Experimental results

In the laboratory, Fe2O3 (R-3c, hematite, 298 K) shows a heat capacity of 104.78 J/(mol K). In the laboratory, Na3AlF6 (cryolite, 273 K) shows a heat capacity of 216.05 J/(mol K). In the laboratory, C (diamond, at about 50 C, 323 K) shows a heat capacity of 7.04 J/(mol K). In the laboratory, Ni (99.94% purity, 293 K) shows a heat capacity of 27 J/(mol K).